Reported measurements

SiO2 (amorphous, film, sputtered) was studied experimentally, and its static permittivity equals 3.94.